Values from experiment

In the laboratory, Zn shows a Debye temperature of 310 K.
In the laboratory, Eu2CuO4 (I4/mmm, ceramic, T', Eu site only, not whole lattice; sintered 1100 C, for Eu) shows a Debye temperature of 195 K.
In the laboratory, Li (from specific heat at half the Dulong-Petit value, calorimetric) shows a Debye temperature of 400 K.
According to lab measurements, Ir (cubic, elastic, 0 K) has a Debye temperature of 429.62 K.